Values from experiment

By experiment, one obtains for Ge (diamond) a zone-centre TO phonon of 9.02 THz.